Experimental results

formula & method & band gap [eV] \\
\hline
PbS (bulk crystal) & experiment & 0.41 \\
Ag2Se (293 K) & experiment & 0.08 \\
GaP (cubic, 300 K) & experiment & 2.27 \\
SnO2 & experiment & 3.68 \\
Si (298 K) & experiment & 1.15 \\
AlN (P63mc, wurtzite, direct, assuming exciton binding energy of 75 meV, excitonic edge, 300 K) & experiment & 6.28 \\
ZnO (P63mc, wurtzite, direct, 1.6 K) & experiment & 3.44 \\
CdS (direct; wurtzite or zinc blende not distinguished, 300 K) & experiment & 2.5 \\
WO3 (indirect, approximate) & experiment & 2.8 \\
ZnO (direct, 298 K) & experiment & 3.44 \\
YBa2Cu3O6.1 (thermal gap from intrinsic conduction above 500 C, approximate oxygen content, high-temperature conductivity slope) & experiment & 1.24 \\
HfSiO4 (amorphous) & experiment & 6.0 \\
Si3N4 (amorphous, film, LPCVD at 700-850 C) & experiment & 5.0 \\
Bi2O3 (approximate) & experiment & 2.8 \\
InAs (direct, from extrapolation of squared absorption coefficient, optical absorption, 298 K) & experiment & 0.35 \\
Ba3S(GeOS3) (orthorhombic) & experiment & 3.63 \\